Experimental results

When MoSi2 (I4/mmm, tetragonal, about 95% dense, 5.966 g/cc, 298 K) is measured, the Young's modulus is 380 GPa. Researchers measured YbAl3 (polycrystal, pulsed electric current sintered) and found that its Young's modulus is 174 GPa. When Fe (polycrystal, cold-rolled textured sheet, along rolling direction) is measured, the Young's modulus is 226 GPa. Researchers measured Zr0.5Nb0.5C (before irradiation) and found that its Young's modulus is 451 GPa. When Mg (polycrystal, extruded, 0.12% porosity) is measured, the Young's modulus is 40 GPa. When Dy (P63/mmc, hcp) is measured, the Young's modulus is 63 GPa. When ZrO2 (ceramic) is measured, the Young's modulus is 244 GPa. Researchers measured Pu (α, monoclinic) and found that its Young's modulus is 107 GPa. When W (Im-3m, bcc, approximate, commercially pure metal, 1366 K) is measured, the Young's modulus is 345 GPa. Researchers measured Zn (polycrystal, textured rolled sheet, 2.27 mm thick, along transverse direction) and found that its Young's modulus is 99 GPa. When Mg91Y5Mn4 (amorphous, metallic glass ribbon) is measured, the Young's modulus is 30 GPa. When Fe (Im-3m, bcc, in tension) is measured, the Young's modulus is 207 GPa. When SiC (β, whisker) is measured, the Young's modulus is 581 GPa. Researchers measured Ti (α, commercially pure) and found that its Young's modulus is 105 GPa. Researchers measured Al2O3 (ceramic, 99.1-99.6% purity, density 3.90-3.95 g/cm3) and found that its Young's modulus is 380 GPa. Researchers measured Si3N4 (ceramic, commercial dense grade) and found that its Young's modulus is 330 GPa. When Ta (annealed) is measured, the Young's modulus is 185 GPa. When Si (polycrystal, indentation modulus, as-grown fluidized-bed granules) is measured, the Young's modulus is 164 GPa. Researchers measured SiO2 (amorphous, fused silica, 298 K) and found that its Young's modulus is 72 GPa. Researchers measured Ga2O3 (C2/m, β, Voigt average of measured single-crystal stiffnesses, 298 K) and found that its Young's modulus is 228 GPa. Researchers measured NaClO3 (cubic, along [110]) and found that its Young's modulus is 31 GPa. When Au (film, 298 K) is measured, the Young's modulus is 74 GPa. Researchers measured Zn (hcp) and found that its Young's modulus is 100 GPa. When C (diamond, crystal with (111) cleavage plane) is measured, the Young's modulus is 1000 GPa. When Fe0.76Al0.24 (13 Al : 87 Fe, taken as weight percent) is measured, the Young's modulus is 150 GPa. When C (diamond, along [100]) is measured, the Young's modulus is 1050 GPa. Researchers measured SiC (whiskers) and found that its Young's modulus is 600 GPa. Researchers measured Ni3Si and found that its Young's modulus is 139 GPa. When Zn (P63/mmc, hcp) is measured, the Young's modulus is 104 GPa. When Sn is measured, the Young's modulus is 47 GPa. Researchers measured CaF2 (one of two crystal directions) and found that its Young's modulus is 101 GPa. Researchers measured ZnSe (Irtran 4, 298 K) and found that its Young's modulus is 71 GPa.